Reported measurements

BeO (ceramic, 298 K) was studied experimentally, and its thermal conductivity equals 215 W/(m K).
As measured, Mg (99.97% pure, extruded, rolled or forged, 298 K) is found to have a thermal conductivity of 167 W/(m K).
As measured, Si3N4 (ceramic, β, textured tape-cast, z direction of sheet, 5 mass% Y2O3 additive, annealed 2123 K, along z) is found to have a thermal conductivity of 60 W/(m K).
As measured, Al2O3 (ceramic, electronic substrate material, typical value) is found to have a thermal conductivity of 25 W/(m K).
As measured, La (double hexagonal close packed) is found to have a thermal conductivity of 13 W/(m K).
B4C (ceramic, 2-5% porosity, 1273 K) was studied experimentally, and its thermal conductivity equals 21 W/(m K).
RbI (Fm-3m, rocksalt, 84 K) was studied experimentally, and its thermal conductivity equals 9.9 W/(m K).
As measured, ReSi1.75 (approximate value, p-type, 298 K) is found to have a thermal conductivity of 6 W/(m K).
Cu0.6Ni0.4 (373 K) was studied experimentally, and its thermal conductivity equals 22 W/(m K).
Al2O3 (ceramic, electronic substrate) was studied experimentally, and its thermal conductivity equals 30 W/(m K).
Al2O3 (R-3c, sapphire, along c, 1273 K) was studied experimentally, and its thermal conductivity equals 7.9 W/(m K).
Al2O3 (R-3c, sapphire, 298.15 K) was studied experimentally, and its thermal conductivity equals 46 W/(m K).
As measured, PuBe13 (300 K) is found to have a thermal conductivity of 90 W/(m K).
Gd (77 K) was studied experimentally, and its thermal conductivity equals 16 W/(m K).
As measured, Ni is found to have a thermal conductivity of 90 W/(m K).
As measured, CeO2 (ceramic, technical insulator ceramic, not fully dense, 300 K) is found to have a thermal conductivity of 12 W/(m K).
As measured, MgO (Fm-3m, periclase, 366.5 K) is found to have a thermal conductivity of 39 W/(m K).
Ti2AlN (sample b, lower residual resistivity ratio, 298 K) was studied experimentally, and its thermal conductivity equals 34 W/(m K).
As measured, Bi2Te3 (tetradymite) is found to have a thermal conductivity of 3 W/(m K).
ZnS (polycrystal, CVD standard grade, mixed cubic and hexagonal) was studied experimentally, and its thermal conductivity equals 17 W/(m K).
KCl (cubic, 500 K) was studied experimentally, and its thermal conductivity equals 3.8 W/(m K).
As measured, Al (solid) is found to have a thermal conductivity of 238 W/(m K).
Si3N4 (amorphous, film, 400 nm film, interface resistance separated) was studied experimentally, and its thermal conductivity equals 4.9 W/(m K).
SiO2 (α-quartz, in the basal plane, 350 K) was studied experimentally, and its thermal conductivity equals 5.3 W/(m K).